Experimental results

Experiment gives Zn2(SeO3)Cl2 (β, monoclinic, 123 K) a unit cell of a = 7.67 Å, b = 10.261 Å, c = 7.657 Å.

Experiments find that Al18Si12N8O39 (X-phase, triclinic, triclinic cell, alpha 91.4, beta 124.4, gamma 99.2 deg) has a unit cell of a = 9.68 Å, b = 8.55 Å, c = 11.21 Å.

Experiment gives TiCu3 (β') a unit cell of a = 2.585 Å, b = 4.527 Å, c = 4.351 Å.

Experiments find that MoIr3 (P63/mmc, MgCd3 type) has a unit cell of a = 5.487 Å, c = 4.385 Å.

Experiment gives Cu2GeSe3 (tetragonal) a unit cell of a = 5.578 Å.

Experiment gives KAu(CN)2 (R-3) a unit cell of a = 7.28 Å, c = 26.36 Å.

Experiment gives (NH4)4CeF8 a unit cell of a = 13.02 Å, b = 6.66 Å, c = 13.61 Å.

Experiments find that CdGeAs2 (I-42d, chalcopyrite) has a unit cell of a = 5.94 Å.

Experiment gives CuLa3GeS7 (hexagonal) a unit cell of c = 5.83 Å.

Experiment gives SmIn3S6 (orthorhombic) a unit cell of a = 3.95 Å, b = 11.73 Å, c = 21.2 Å.

Experiments find that Mo2C (orthorhombic) has a unit cell of a = 4.724 Å, b = 6.004 Å, c = 5.199 Å.

Experiment gives Ca0.871Mg0.129CO3 (R-3c, calcite, biogenic magnesian calcite) a unit cell of a = 4.938 Å, c = 16.832 Å.

Experiments find that Sr4Ho6Si6O24(OH)2 (apatite, hydrothermally synthesized) has a unit cell of a = 9.42 Å, c = 6.91 Å.

Experiment gives KNbO3 (powder, orthorhombic, Bmm2 setting, 298 K) a unit cell of a = 5.705 Å, b = 3.977 Å, c = 5.698 Å.

Experiments find that VO2 (P42/mnm, rutile, metallic phase, above transition temperature) has a unit cell of a = 4.555 Å, c = 2.851 Å.

Experiment gives SrCoO3 (P63/mmc, 2H-BaNiO3 type) a unit cell of a = 5.486 Å, c = 4.2 Å.